Task: give the experimental result for Ba0.39Sr0.61Nb2O6 (at 532.1 nm, along c).
Answer: refractive index 2.324

Q: What refractive index has been measured for GaP (at 2150 nm)?
A: 3.

Q: What refractive index has been measured for Ca2Mn2(Si4O11(OH)2)(OH)2(H2O)2 (at 589 nm, ruizite, least principal value)?
A: 1.663.

Q: What refractive index has been measured for Dy3Al5O12 (at 589 nm)?
A: 1.8613.

Task: give the experimental result for Zn2SiO4 (at 589 nm, willemite, greatest principal value).
Answer: refractive index 1.72

Task: give the experimental result for MgO (at 589 nm, periclase).
Answer: refractive index 1.734

Task: give the experimental result for LaMgAl11O19 (Nd-doped).
Answer: refractive index 1.776

Q: What refractive index has been measured for As2S3 (at 671 nm, orpiment, lithium line, least principal value)?
A: 2.4.